Experimental results

Experiment gives Mg2Si2O6 (P21/c, clinoenstatite, 293 to 973 K) a volume thermal expansion coefficient of 33.3 10⁻⁶/K.

Experiments find that KBr (89 to 194 K) has a volume thermal expansion coefficient of 101 10⁻⁶/K.

Experiment gives Mg2SiO4 (Fd-3m, γ (spinel)) a volume thermal expansion coefficient of 25.5 10⁻⁶/K.

Experiment gives Ni a volume thermal expansion coefficient of 37.5 10⁻⁶/K.

Experiments find that NaCrSi2O6 (ureyite, 297 to 873 K) has a volume thermal expansion coefficient of 20.4 10⁻⁶/K.

Experiments find that Co (573 K) has a volume thermal expansion coefficient of 39.4 10⁻⁶/K.

Experiments find that Cu (300 K) has a volume thermal expansion coefficient of 48 10⁻⁶/K.

Experiment gives ZnO (P63mc, wurtzite, 298 K) a volume thermal expansion coefficient of 15.84 10⁻⁶/K.

Experiments find that Zn (573 K) has a volume thermal expansion coefficient of 110 10⁻⁶/K.

Experiments find that NH4Cl (solid, mean over range, 78 to 195 K) has a volume thermal expansion coefficient of 90 10⁻⁶/K.

Experiments find that KIO3 (P1, triclinic, 195 to 288 K) has a volume thermal expansion coefficient of 95 10⁻⁶/K.

Experiment gives KTaO3 (cubic, 77.2 K) a volume thermal expansion coefficient of 7.9 10⁻⁶/K.